Reported measurements

Task: give the experimental result for MnSO3(H2O)3 (Pnma, at 589 nm, gravegliaite, greatest principal value).
Answer: refractive index 1.636

Q: What refractive index has been measured for CaMgSiO4 (at 589 nm, monticellite, least principal value)?
A: 1.64.

Task: give the experimental result for ZnO (pigment average, visible).
Answer: refractive index 2.02

Q: What refractive index has been measured for Rb2Pt(CN)4(H2O)3 (at 589 nm, middle principal value)?
A: 1.62.

Task: give the experimental result for Al2O3 (at 60 nm).
Answer: refractive index 0.805

Q: What refractive index has been measured for MgAlBO4 (at 589 nm, sinhalite, brownish-green natural gem, highest values found, middle principal value)?
A: 1.704.

Q: What refractive index has been measured for ZnS (polycrystal, pressed infrared optical material)?
A: 2.2.

Q: What refractive index has been measured for Cu3(CO3)2(OH)2 (P21/c, at 589 nm, azurite, middle principal value)?
A: 1.755.

Task: give the experimental result for LiNbO3 (at 4200 nm, along c).
Answer: refractive index 2.0564

Task: give the experimental result for CaF2 (at 3000 nm).
Answer: refractive index 1.42

Q: What refractive index has been measured for Rb2Co(SO4)2(H2O)6 (at 431 nm, greatest principal value)?
A: 1.5117.

Q: What refractive index has been measured for Y2O3 (film, at 550 nm, reactive low-voltage ion plated, unheated substrate)?
A: 1.95.

Task: give the experimental result for (UO2)6(SO4)(OH)10(H2O)12 (at 589 nm, uranopilite, greatest principal value).
Answer: refractive index 1.634

Task: give the experimental result for KFe3AlSi3O10(OH)2 (at 589 nm, annite, least principal value).
Answer: refractive index 1.625

Q: What refractive index has been measured for CaNa2P2O7(H2O)4 (Pc, at 589 nm, canaphite, least principal value)?
A: 1.496.

Task: give the experimental result for C (at 488 nm, graphite, along c).
Answer: refractive index 2.03

Q: What refractive index has been measured for InSb (at 10600 nm)?
A: 4.

Q: What refractive index has been measured for CuCl (at 548 nm)?
A: 1.991.

Q: What refractive index has been measured for K2Mg2(SO4)3 (at 589 nm, only one index listed)?
A: 1.5347.

Task: give the experimental result for Fe2SiO4 (at 589 nm, fayalite, greatest principal value).
Answer: refractive index 1.875

Q: What refractive index has been measured for AgI (cubic)?
A: 2.22.

Task: give the experimental result for KCr(SO4)2(H2O)12 (Pa-3, at 589 nm, alum, cubic).
Answer: refractive index 1.4814

Task: give the experimental result for Al (at 3000 nm).
Answer: refractive index 4.24

Q: What refractive index has been measured for NH4AlF4 (at 589 nm)?
A: 1.4.